Values from experiment

compound	static permittivity (experimental)
CaLa4Ti4O15 (ceramic, microwave frequency, 94.8% dense)	41.1
Pb0.85Ca0.11Sr0.04Ti0.96Fe0.04O3 (ceramic, poled at 6 kV/mm, along poling axis, constant stress)	165
Al2O3 (ceramic, at 1 kHz, 99.9% alumina, translucent, 3.99 g/cm3)	10.1
RbCl (low temperature)	4.53
NaNbO3 (orthorhombic, approximate, along c, 298 K)	670
Ba5Ta4O15 (ceramic, at microwave frequencies)	30
SiC (P63mc, 4H, along c)	9.8
Sm0.5Li0.3Na0.2TiO3 (perovskite, at 10 GHz)	75
LiVO3 (along c)	20
Ba4(Sm0.16Nd0.84)9.33Ti18O54 (ceramic, microwave frequency)	81.7
Ca0.7La0.15Nd0.15Ti0.7Al0.3O3 (ceramic, at 8 GHz)	41.5
SiO2 (quartz, 293 K)	4.8